Measured properties

## Be5Au (C15)
Measured results
unit cell: a = 6.69 Å